Laboratory data

[lab-measured] Cu ((001) face, fcc, along [100], 298 K): Knoop hardness = 0.47 GPa
[lab-measured] Al2O3 (abrasive): Knoop hardness = 25 GPa